Laboratory data

compound, source, unit cell
"CeFe7.04Mn4.96 (I4/mmm, ThMn12 type)", experimental, "a = 8.506 Å, c = 4.747 Å"
"Ru (P63/mmc, hcp, along a)", experimental, a = 2.704 Å
"Fe (Fm-3m, γ)", experimental, a = 3.645 Å
SrB2O4 (I (orthorhombic)), experimental, "a = 6.589 Å, b = 12.018 Å, c = 4.337 Å"
"Ti (Im-3m, β (bcc), high-temperature phase, stable above 885 C)", experimental, a = 3.307 Å
CdF2 (before shock compression), experimental, a = 5.384 Å
"CaFe(SiO3)2 (hedenbergite, diopside type)", experimental, "a = 9.854 Å, b = 9.024 Å, c = 5.263 Å"
"Cu3Se2 (umangite, orthorhombic cell)", experimental, "a = 4.28 Å, b = 6.4 Å"
"Ti0.75Fe0.25Os2RhB2 (P-62m, 298 K)", experimental, "a = 8.829 Å, c = 3.03 Å"
"Mg3Si2O5(OH)4 (P31m, lizardite-1T)", experimental, "a = 5.332 Å, c = 7.233 Å"
Cr3C2 (orthorhombic), experimental, "a = 2.826 Å, b = 5.531 Å, c = 11.483 Å"
KPdPO4 (cubic), experimental, a = 6.998 Å
"Si (Fd-3m, diamond, table headed low temperature)", experimental, a = 5.431 Å
"GaSe (R3m, γ)", experimental, "a = 3.755 Å, c = 23.92 Å"
"Cu2SiS3 (tetragonal, low-temperature allotrope)", experimental, "a = 5.29 Å, c = 10.156 Å"
"B2CN (hexagonal, synthesized with Ni catalyst)", experimental, c = 3.35 Å
Cu2NiGeS4 (orthorhombic), experimental, a = 5.34 Å
Ba2CaMgAl2F14 (usovite), experimental, "a = 13.565 Å, b = 5.2 Å, c = 14.557 Å"
"Hf2TlC (P63/mmc, M2AX (211 MAX phase))", experimental, "a = 3.32 Å, c = 14.62 Å"
Pr6Ge2.5S14 (hexagonal), experimental, c = 5.82 Å
"Bi2Sr2Ca2Cu3O10 (subcell, nonconventional Amaa setting)", experimental, "a = 5.413 Å, b = 5.413 Å, c = 37.1 Å"
EuHo2S4 (CaFe2O4 type), experimental, b = 14.23 Å
CuGa0.6In0.4Se2 (chalcopyrite), experimental, "a = 5.68 Å, c = 11.264 Å"
NaCu4S4 (P-3m1), experimental, "a = 3.83 Å, c = 12.07 Å"